Reported measurements

- Cr0.49Al0.51N (film, 298 K): hardness (experimental) 35.8 GPa
- ZrC (Fm-3m, NaCl type, indentation): hardness (experimental) 29.5 GPa
- B4C (ceramic, hot pressed, 98% dense): hardness (experimental) 32 GPa
- BeO (P63mc, wurtzite): hardness (experimental) 12.5 GPa
- Nb2O5 (film, dual ion beam sputtered, after annealing): hardness (experimental) 7.4 GPa
- Si3N4 (Fd-3m, cubic spinel (c-Si3N4, γ)): hardness (experimental) 35.3 GPa
- Ti0.86Si0.14N (film, PVD coating on cemented carbide, as-deposited, coating-only value): hardness (experimental) 38 GPa
- MgO (indentation): hardness (experimental) 7.4 GPa
- LaPO4 (P21/c, ceramic, monazite, about 97% dense): hardness (experimental) 4.26 GPa
- ZrB2 (ceramic, hot pressed, fully dense): hardness (experimental) 15 GPa
- TiB2 (ceramic, hot hardness series, 573 K): hardness (experimental) 18 GPa
- AlN (298 K): hardness (experimental) 12.25 GPa
- TiSi2: hardness (experimental) 8.7 GPa
- Ti5Si3: hardness (experimental) 9.8 GPa